| composition | cohesive energy [kJ/mol], measured |
|---|---|
| HgO (enthalpy of atomisation at 298.15 K, 298.15 K) | 401.32 |
| Pb (atomisation enthalpy) | 195 |
| V (enthalpy of atomization to monatomic gas at 298 K, 298 K) | 514.6 |
| Ta (standard atomisation enthalpy at 298 K, 298.15 K) | 774 |
| Rb (standard enthalpy of atomisation, 298 K) | 82 |
| NiS | 797 |
| B (standard enthalpy of atomization at 298 K, 298 K) | 590 |
| U (0 K) | 536 |
| Pr (enthalpy of formation of monatomic gas) | 356 |
| Ca (enthalpy of atomization at 298 K, 298 K) | 178.2 |
| Se (enthalpy of formation of gaseous atoms at 298 K, 298 K) | 223.4 |
| Ar (fcc) | 7.74 |